Laboratory data

Experiments find that WC has a Knoop hardness of 1850 kgf/mm².
Experiment gives BeO (100 g load) a Knoop hardness of 1300 kgf/mm².